CuCl (at 633 nm, r41, clamped) | measured | Pockels coefficient 2.35 pm/V
LiNbO3 (at 633 nm, r33) | measured | Pockels coefficient 32 pm/V
KH2PO4 (r63, at 10 MHz, average of three samples) | measured | Pockels coefficient 8.8 pm/V
Sr0.75Ba0.25Nb2O6 (at 633 nm, tetragonal 4mm, rc = r33 - (no/ne)^3 r13, unclamped) | measured | Pockels coefficient 1410 pm/V
KNbO3 (at 632.8 nm, r33, clamped, 298 K) | measured | Pockels coefficient 34.4 pm/V
Bi12GeO20 (at 632.8 nm, sillenite, r41, 298 K) | measured | Pockels coefficient 3.4 pm/V
ZnTe (r41, unclamped, 298 K) | measured | Pockels coefficient 3.9 pm/V
KH2PO4 (r63, unclamped, 298 K) | measured | Pockels coefficient 10.4 pm/V